Reported measurements

[lab-measured] SnTe (monolayer, in-plane ferroelectricity, on graphitised 6H-SiC, in the basal plane): ferroelectric Curie temperature = 270 K